Experimental results

formula	diffusion prefactor D0 (measured) [cm²/s]
Fe (γ, for Fe)	0.5
KAl11O17 (β-alumina, for K, in the basal plane, 473 to 673 K)	7.8e-05
Fe (Fm-3m, polycrystal, γ, for P, 1223 to 1473 K)	0.01
Th (Fm-3m, fcc, for N)	0.0021
Cu0.972Al0.028 (polycrystal, for Cu, 1073 to 1313 K)	0.46
Ta (α, for H, 283 to 473 K)	0.00049
S (monoclinic, above 100 C, for S)	2.8e+13
TiO2 (P42/mnm, rutile, for O, 1130 to 1300 K)	1.1
AlFe (polycrystal, for Al, 823 to 903 K)	8.5e-05
Fe (Im-3m, α, δ, ferromagnetic state, for Fe, 911 to 1041 K)	27.5
Cu0.82Sn0.18 (polycrystal, γ, for Cu, 873 to 998 K)	0.014
Zr (polycrystal, β, first of two listed Arrhenius terms, for Mo, 1173 to 1908 K)	1.99e-06
Nb (for N, 573 K)	0.098
Fe (α, for H)	0.0011
Fe (δ, for Fe, 1678 to 1788 K)	6.8
KCl (for H2, 453 to 693 K)	630